Reported measurements

| formula | electron mobility [cm²/(V s)], lab-measured |
|---|---|
| CoSb3 (1e+18 carriers per cm³, skutterudite, 298 K) | 175 |
| GaP0.12As0.88 (1e+18 carriers per cm³, epitaxial, n-type, Se or Te doped, 300 K) | 1580 |
| SnO2 (film, 9e+20 carriers per cm³, As-doped, CVD, Hall) | 45 |
| SnO2 (film, 1.2e+20 carriers per cm³, Sb-doped, spray-deposited, Hall) | 35 |
| Mg2Sn (300 K) | 210 |
| Sn (grey tin, purest material available, drift, 300 K) | 1400 |
| In2O3 (film, 1.8e+20 carriers per cm³, undoped, sprayed film) | 37 |
| CdTe (cubic, n-type, purest samples, maximum, Hall, 30 K) | 57000 |